Reported measurements

UBi (298 K) | experimental | formation enthalpy -74 kJ/mol
MgCr2O4 (picrochromite, 298.15 K) | experimental | formation enthalpy -1780 kJ/mol
Al4C3 (298 K) | experimental | formation enthalpy -207 kJ/mol
PbO2 (α, orthorhombic, 298 K) | experimental | formation enthalpy -266 kJ/mol
Hg2SO4 (298 K) | experimental | formation enthalpy -742 kJ/mol
Ag2Se (α, selected value from high-temperature and solubility measurements, 298.15 K) | experimental | formation enthalpy -40 kJ/mol
SnS2 (298 K) | experimental | formation enthalpy -167 kJ/mol
NbCl4 (298 K) | experimental | formation enthalpy -695 kJ/mol
CaS (Fm-3m, B1, 298 K) | experimental | formation enthalpy -473 kJ/mol
Ag8GeTe6 (γ, 298 K) | experimental | formation enthalpy -221 kJ/mol
SnSO4 (298.15 K) | experimental | formation enthalpy -887 kJ/mol
WC (298 K) | experimental | formation enthalpy -39 kJ/mol